- Sn0.9511Cd0.0489 (β, hexagonal, composition given for 176 °C): unit cell (measured) a = 3.23 Å, c = 3 Å